{"formula": "KAlSi3O8 (incongruent)", "source": "measured", "melting point [°C]": 1170}
{"formula": "Cs2B6O10 (orthorhombic)", "source": "measured", "melting point [°C]": 837}